compound, source, density [g/cm³]
Al2O3 (whiskers), experimental, 4